Measured properties

When Ho (cF4 (Cu type), to hR8 (Pr type), 298 K) is measured, the transition pressure is 58 GPa.